formula & method & linear thermal expansion coefficient [10⁻⁶/K] \\
\hline
Al2O3 (ceramic, 99.9% alumina, 298 to 1273 K) & experiment & 7.9 \\
Ce0.95Sr0.05O1.95 (Fm-3m, fluorite, 298 to 1473 K) & experiment & 12.82 \\
NbN (cubic, 293 to 1273 K) & experiment & 10.1 \\
Tl (in the basal plane, 298 K) & experiment & 26.1 \\
ZrV2O7 (Pa-3, ceramic, cubic, 423 to 773 K) & experiment & -6.81 \\
Mg (293 to 373 K) & experiment & 26 \\
SrRuO3 (mean coefficient, undoped) & experiment & 10.3 \\
Al2O3 (sapphire, along c) & experiment & 7.7 \\
MgF2 (P42/mnm, rutile, mean over directions, 313 K) & experiment & 11 \\
ZrW2O8 (cubic, 0 to 350 K) & experiment & -9.07 \\
KGa11O17 (β-alumina type, along c, 298 to 663 K) & experiment & 7.3 \\
Al2O3 (ruby, Cr-doped, along c) & experiment & 5.3 \\
SrZr4(PO4)6 (ceramic, NZP type, bulk, 298 to 1073 K) & experiment & 2.62 \\
Fe82B18 (amorphous, stress relieved at 620 K, 670 K) & experiment & 11 \\
Na (bcc, 293 to 313 K) & experiment & 71 \\
Ho5Co6Sn18 (I41/acd, polycrystal, Tb5Rh6Sn18 type, along a, 295 to 753 K) & experiment & 9 \\